Experimental results

Q: What thermal conductivity has been measured for Si (298 K)?
A: 149.6 W/(m K).

Q: What thermal conductivity has been measured for Cu (533.2 K)?
A: 363 W/(m K).

Q: What thermal conductivity has been measured for Au (high purity, 293 K)?
A: 320 W/(m K).

Q: What thermal conductivity has been measured for CaF2?
A: 9 W/(m K).